In the laboratory, EuMnO3 (orthorhombic) shows a unit cell of b = 5.853 Å, c = 7.448 Å.
In the laboratory, Mn0.97V0.03CoSi (TiNiSi type, 298 K) shows a unit cell of a = 5.889 Å, b = 3.691 Å, c = 6.867 Å.
According to lab measurements, SiS2 (C42 (SiS2 type), Icma setting) has a unit cell of a = 5.564 Å, b = 5.552 Å, c = 9.545 Å.
In the laboratory, (NH4)2Mn(SO4)2(H2O)6 (Tutton salt) shows a unit cell of a = 9.35 Å, b = 12.74 Å, c = 6.26 Å.
In the laboratory, Cs0.3V3O7 (P63/m) shows a unit cell of a = 14.36 Å, c = 3.611 Å.
In the laboratory, TiCu4 (Au4Zr type) shows a unit cell of a = 4.526 Å.
In the laboratory, UIr2Si2 (P4/nmm, CaBe2Ge2 type) shows a unit cell of a = 4.087 Å, c = 9.829 Å.
In the laboratory, IrO2 (P42/mnm, rutile) shows a unit cell of a = 4.49 Å, c = 3.14 Å.